As measured, GeSnS3 (monoclinic) is found to have a band gap of 2.2 eV.
Ga2O3 (direct) was studied experimentally, and its band gap equals 4.9 eV.
As measured, PbTe (77 K) is found to have a band gap of 0.2 eV.
As measured, Fe2O3 (R-3c, hematite, approximate, n-type) is found to have a band gap of 2.3 eV.
As measured, Ga0.54In0.46Sb (ESR and optical, 300 K) is found to have a band gap of 0.4 eV.
Ti0.87O2 (monolayer, 2-D nanosheet) was studied experimentally, and its band gap equals 3.8 eV.
Sc2O3 (cubic) was studied experimentally, and its band gap equals 6.0 eV.
As measured, PbSe (direct, 0 K) is found to have a band gap of 0.2 eV.
InP (F-43m, zincblende, direct, 300 K) was studied experimentally, and its band gap equals 1.3 eV.
As measured, Hf3N4 (I-43d, cubic Th3P4 type, nearly direct; spectroscopy combined with theory, soft X-ray spectroscopy) is found to have a band gap of 1.8 eV.
C (diamond, 0 K) was studied experimentally, and its band gap equals 5.4 eV.
BN (cubic, indirect, estimated from luminescence, cathodoluminescence) was studied experimentally, and its band gap equals 6.2 eV.
As measured, AlAs (indirect, X valley, 0 K) is found to have a band gap of 2.2 eV.
As measured, Hg2TeBr3 is found to have a band gap of 2.0 eV.
As measured, InSe (γ) is found to have a band gap of 1.3 eV.
GaP (300 K) was studied experimentally, and its band gap equals 2.4 eV.